{"formula": "Na4Ca2Mg3Al8(SO4)10(SiO4)2(OH)10(H2O)40 (at 589 nm, chessexite, greatest principal value)", "source": "experimental", "refractive index": 1.48}
{"formula": "Pt(NH3)2(NO2)2Cl(OH) (isomer with NH3 trans to NO2, greatest principal value)", "source": "experimental", "refractive index": 1.79}
{"formula": "CsIn(SO4)2(H2O)12 (at 486.1 nm, alum)", "source": "experimental", "refractive index": 1.4711}
{"formula": "Mg(BrO3)2(H2O)6 (at 589 nm, cubic)", "source": "experimental", "refractive index": 1.514}
{"formula": "NaAlSi3O8 (at 589 nm, analbite, middle principal value)", "source": "experimental", "refractive index": 1.532}
{"formula": "SiO2 (C2/c, at 589 nm, coesite, greatest principal value)", "source": "experimental", "refractive index": 1.6}
{"formula": "Al2Si2O5(OH)4 (at 589 nm, kaolinite, middle principal value)", "source": "experimental", "refractive index": 1.564}
{"formula": "TlBr0.42I0.58 (KRS-5, mid-infrared)", "source": "experimental", "refractive index": 2.35}
{"formula": "NH4H2AsO4 (at 300 nm, along c)", "source": "experimental", "refractive index": 1.5754}
{"formula": "KNH2SO3 (at 589 nm, greatest principal value)", "source": "experimental", "refractive index": 1.515}
{"formula": "GaP (at 600 nm)", "source": "experimental", "refractive index": 3.315}
{"formula": "Si (at 1107 nm, at the band-gap wavelength, 300 K)", "source": "experimental", "refractive index": 3.5}
{"formula": "Ni(NO3)2(H2O)6 (at 589 nm, greatest principal value)", "source": "experimental", "refractive index": 1.577}
{"formula": "ZrO2 (film, mixed monoclinic and orthorhombic, as-deposited by sputtering, unannealed)", "source": "experimental", "refractive index": 1.81}
{"formula": "Al2O3 (film, at 546 nm)", "source": "experimental", "refractive index": 1.7}
{"formula": "NaCaB5O9(H2O)5 (at 589 nm, probertite, greatest principal value)", "source": "experimental", "refractive index": 1.543}
{"formula": "NaCu2(SO4)2(OH)(H2O) (at 589 nm, natrochalcite)", "source": "experimental", "refractive index": 1.656}
{"formula": "Fe2SiO4 (at 589 nm, middle principal value)", "source": "experimental", "refractive index": 1.866}
{"formula": "SrCrO4 (at 589 nm, greatest principal value)", "source": "experimental", "refractive index": 2.01}
{"formula": "CdTe", "source": "experimental", "refractive index": 2.8}
{"formula": "KNbO3 (at 488 nm, orthorhombic, along c, 298 K)", "source": "experimental", "refractive index": 2.2275}
{"formula": "LiNbO3 (wavelength within 546-633 nm, along c)", "source": "experimental", "refractive index": 2.2}
{"formula": "LiF (film, at 488 nm)", "source": "experimental", "refractive index": 1.378}
{"formula": "ZnS (film, at 550 nm, listed at 308 K, probably substrate temperature)", "source": "experimental", "refractive index": 2.3}
{"formula": "CaAl2(PO4)2(OH)2(H2O) (at 589 nm, gatumbaite, middle principal value)", "source": "experimental", "refractive index": 1.63}
{"formula": "Ca3Fe2(SiO4)3 (Ia-3d, at 589 nm, andradite garnet, demantoid variety)", "source": "experimental", "refractive index": 1.89}
{"formula": "PbCrO4 (P21/c, at 589 nm, crocoite, greatest principal value)", "source": "experimental", "refractive index": 2.66}
{"formula": "ZnS (polycrystal, at 600 nm, cubic, CVD, hot isostatically pressed, multispectral grade)", "source": "experimental", "refractive index": 2.36}
{"formula": "LiTaO3 (at 589.3 nm, in the basal plane, 293 K)", "source": "experimental", "refractive index": 2.1862}
{"formula": "ZnO (powder, pigment average, visible)", "source": "experimental", "refractive index": 2.08}
{"formula": "SiO2 (amorphous, at 694.3 nm, fused quartz)", "source": "experimental", "refractive index": 1.455}
{"formula": "Ag (at 0.1279 nm, X-ray wavelength)", "source": "experimental", "refractive index": 0.99998}